Measurements on Cs2NaTbCl6 (for Tb, 25 to 75 K) yield an effective paramagnetic moment of 9.65 μB.

By experiment, one obtains for FeI2 (for Fe) an effective paramagnetic moment of 5.88 μB.

By experiment, one obtains for NpN (NaCl type, for Np) an effective paramagnetic moment of 2.4 μB.

Measurements on PuF4 (ZrF4 type, for Pu) yield an effective paramagnetic moment of 2.9 μB.

Measurements on Ho0.4Y0.6Rh2Si2 (polycrystal, for Ho) yield an effective paramagnetic moment of 10.6 μB.

By experiment, one obtains for GdCrB4 (Pbam, Curie-Weiss fit above 77 K, for Gd) an effective paramagnetic moment of 7.7 μB.

Measurements on EuZn5 (P6/mmm, CaCu5 type, for Eu) yield an effective paramagnetic moment of 8.06 μB.

By experiment, one obtains for UCu2Ge2 (I4/mmm, ThCr2Si2 type, for U) an effective paramagnetic moment of 3.02 μB.

By experiment, one obtains for CeNi2Sn2 (CaBe2Ge2 type, for Ce) an effective paramagnetic moment of 2.62 μB.

By experiment, one obtains for MnGa6 (for Mn) an effective paramagnetic moment of 0.63 μB.

By experiment, one obtains for YBa2Cu3O6.49 (polycrystal, orthorhombic, fit includes temperature-independent susceptibility, for Cu) an effective paramagnetic moment of 0.3 μB.

By experiment, one obtains for GdBa2Cu3O6.2 (ceramic, for Gd) an effective paramagnetic moment of 7.54 μB.